Experimental results

- Bi (polycrystal, 100 K): density (measured) 9870 kg/m³
- HgBr2 (298 K): density (measured) 6109 kg/m³
- V (1800 K): density (measured) 5730 kg/m³
- W (Im-3m, bcc, 293 K): density (measured) 19300 kg/m³
- Ge (1000 K): density (measured) 5265 kg/m³
- PbMg0.2233Nb0.4467Ti0.33O3 (298 K): density (measured) 8060 kg/m³
- SrTiO3 (cubic): density (measured) 5120 kg/m³
- Fe (600 K): density (measured) 7760 kg/m³